When K (film, at 312.6 nm, evaporated) is measured, the refractive index is 0.51.
When GaAs (at 633 nm) is measured, the refractive index is 3.856.
Researchers measured Ca2Nb2O7 (at 632.8 nm, greatest principal value) and found that its refractive index is 2.17.
When NaAlSi2O6(H2O) (at 589 nm, analcime, birefringent) is measured, the refractive index is 1.49.
Researchers measured GaSe (at 1152.3 nm, along c) and found that its refractive index is 2.54.
When Ag (at 226 nm) is measured, the refractive index is 1.41.
Researchers measured Te (below the absorption edge, along c) and found that its refractive index is 6.3.
Researchers measured FeOOH (at 589 nm, γ, lepidocrocite, greatest principal value) and found that its refractive index is 2.51.